Reported measurements

Q: What resistivity has been measured for Au0.0870Pd0.9130 (350 K)?
A: 17.8 μΩ cm.

Task: give the experimental result for Fe (298 K).
Answer: resistivity 9.87 μΩ cm

Q: What resistivity has been measured for Bi2Sr2CaCu2O8 (Bi-2212, annealed at 745 C in 1000 mbar O2, 100 K)?
A: 54 μΩ cm.

Q: What resistivity has been measured for MoSi2 (film, cosputtered alloy, sintered at 1000 C)?
A: 100 μΩ cm.